## Ti (Im-3m, β, above about 1200 C, for Zr)
Lab-measured results
activation energy of diffusion: 1.5351 eV

## Zr (diffusion of Si into the metal; T is the average temperature, for Si, 1373 K)
Lab-measured results
activation energy of diffusion: 2.4176 eV

## Sn (tetragonal, for Ni, along c)
Lab-measured results
activation energy of diffusion: 0.19 eV

## GaAs (implanted Cd, n-type, for Cd)
Lab-measured results
activation energy of diffusion: 2.3 eV

## GaAs (film, Si delta-doped layer on (001), donor Si, for Si)
Lab-measured results
activation energy of diffusion: 2.45 eV

## Nb (dilute alpha-phase solution, for H)
Lab-measured results
activation energy of diffusion: 0.11 eV

## CaWO4 (for Ca, 1393 to 1683 K)
Lab-measured results
activation energy of diffusion: 2.42 eV

## Si (for In)
Lab-measured results
activation energy of diffusion: 3.9028 eV

## Ni (for Fe, 1478 to 1669 K)
Lab-measured results
activation energy of diffusion: 2.79 eV

## KCl (vacancy pair component, for K, 889 to 1020 K)
Lab-measured results
activation energy of diffusion: 2.65 eV

## SrMnO2.54 (cubic, oxygen-deficient SrMnO3-y, start composition O2.54-2.57, chemical diffusion during reoxidation, for O, 493 to 773 K)
Lab-measured results
activation energy of diffusion: 0.35 eV

## TiAl (P4/mmm, L1_0, for Al)
Lab-measured results
activation energy of diffusion: 3.71 eV

## GaAs (self-diffusion, for Ga)
Lab-measured results
activation energy of diffusion: 3.71 eV

## W (bcc, self-diffusion, for W)
Lab-measured results
activation energy of diffusion: 5.6 eV

## Ge (substitutional, for Cu, 873 to 973 K)
Lab-measured results
activation energy of diffusion: 0.99 eV

## Ge (for Tl)
Lab-measured results
activation energy of diffusion: 3.4 eV

## CaF2 (for Ca)
Lab-measured results
activation energy of diffusion: 4.37 eV

## Ag (fcc, for Zn)
Lab-measured results
activation energy of diffusion: 1.8 eV

## Si (for Co, 973 to 1573 K)
Lab-measured results
activation energy of diffusion: 0.69 eV

## GaSb (for Sn, 773 to 923 K)
Lab-measured results
activation energy of diffusion: 1.1 eV

## Si (intrinsic, neutral-vacancy term, for B)
Lab-measured results
activation energy of diffusion: 3.46 eV

## GaSb (self-diffusion, single crystal or slightly polycrystalline, for Ga)
Lab-measured results
activation energy of diffusion: 3.15 eV

## Si0.2Ge0.8 (film, relaxed, for As, 969 to 1198 K)
Lab-measured results
activation energy of diffusion: 2.97 eV

## MgO (for Sr)
Lab-measured results
activation energy of diffusion: 2.91 eV

## Si (for Si)
Lab-measured results
activation energy of diffusion: 4.8 eV

## RbBr (vacancies plus vacancy pairs, for Rb, 798 to 948 K)
Lab-measured results
activation energy of diffusion: 2.01 eV

## GaP (component II, for Au, 1373 to 1523 K)
Lab-measured results
activation energy of diffusion: 2.4 eV

## Ti (α, for O, 1205 to 1415 K)
Lab-measured results
activation energy of diffusion: 2.1075 eV

## Nb (H dissolved in Nb (Nb-H system); slower decrease than Arrhenius at low temperature, for H)
Lab-measured results
activation energy of diffusion: 0.11 eV

## KBr (for Tl)
Lab-measured results
activation energy of diffusion: 1.98 eV

## Cu2S (α, for Ag)
Lab-measured results
activation energy of diffusion: 0.1982 eV

## Tl (α, for Tl, along c, 423 to 503 K)
Lab-measured results
activation energy of diffusion: 0.9953 eV